- NiO ((100) face, for H2O): heat of adsorption (experimental) 22 kcal/mol
- W (metal-hydrogen bond energy, per H atom relative to free atoms, for H): heat of adsorption (experimental) 75 kcal/mol
- W (film, initial heat, evaporated film, for N2): heat of adsorption (experimental) 95 kcal/mol
- Ru ((1010) face, for CO): heat of adsorption (experimental) 28 kcal/mol
- Ir (Fm-3m, (111) face, fcc, for NO): heat of adsorption (experimental) 20 kcal/mol
- Pd ((111) face, for CO): heat of adsorption (experimental) 30 kcal/mol
- Co (film, initial value, falls with coverage, for O2, 77 K): heat of adsorption (experimental) 84 kcal/mol
- CoCl2 (zero surface coverage, for n-nonane, 323 to 353 K): heat of adsorption (experimental) 12 kcal/mol
- Rh (film, initial heat at zero coverage, evaporated film, for H2): heat of adsorption (experimental) 26 kcal/mol
- MnCl2 (zero surface coverage, for 2-chloro-1-butene, 343 to 368 K): heat of adsorption (experimental) 12 kcal/mol
- Cu (catalyst, differential heat constant with coverage, for H2, 273 to 293 K): heat of adsorption (experimental) 11 kcal/mol
- Na12Al12Si12O48 (zeolite A, dehydrated zeolite, differential heat at coverage 0.1, for H2O): heat of adsorption (experimental) 30 kcal/mol
- Pt ((211) face, initial heat at zero coverage, for CO): heat of adsorption (experimental) 35 kcal/mol
- C (graphite, graphitized carbon, near zero loading, for Ar): heat of adsorption (experimental) 2.1 kcal/mol
- Pt ((100) face, initial, low coverage (maximum value), for Xe): heat of adsorption (experimental) 7.5 kcal/mol
- Al2O3 (chemisorption, for H2O, 353 to 405 K): heat of adsorption (experimental) 15 kcal/mol
- Mo (first stage, rapid chemisorption, per mole O2, for O2): heat of adsorption (experimental) 190 kcal/mol
- AgCl (for C2H4): heat of adsorption (experimental) 6.9 kcal/mol
- Cu2O (initial heat, reduced surface, for H2, 298 K): heat of adsorption (experimental) 27 kcal/mol
- TiO2 ((110) face, small coverage, estimated from desorption temperature, for NO): heat of adsorption (experimental) 8 kcal/mol
- Ni ((111) face, for H2, 298 K): heat of adsorption (experimental) 23 kcal/mol
- Pt (van der Waals adsorption, for N2, 77 to 193 K): heat of adsorption (experimental) 5.5 kcal/mol
- W (chemisorption, for Cs): heat of adsorption (experimental) 64 kcal/mol
- Cr2O3 (van der Waals adsorption, for H2, 83 to 195 K): heat of adsorption (experimental) 1.8 kcal/mol
- W ((111) face, β4 state, for H2): heat of adsorption (experimental) 37 kcal/mol
- Cr (film, initial heat, evaporated film, for C2H4): heat of adsorption (experimental) 102 kcal/mol
- Ta (film, initial heat, evaporated metal film where possible, for H2): heat of adsorption (experimental) 45 kcal/mol
- Ni ((110) face, low coverage, per adsorbed atom, for H): heat of adsorption (experimental) 62 kcal/mol
- C (powder, graphite, graphitized carbon black (Sterling MT), for n-C5H12): heat of adsorption (experimental) 8.9 kcal/mol
- Fe ((100) face, metal-N bond energy, per N atom relative to free N atoms, for N): heat of adsorption (experimental) 142 kcal/mol
- W ((110) face, bond energy relative to gaseous O atom, for O): heat of adsorption (experimental) 125 kcal/mol
- CoCl2 (zero surface coverage, for 4-chloro-1-butene, 323 to 353 K): heat of adsorption (experimental) 11 kcal/mol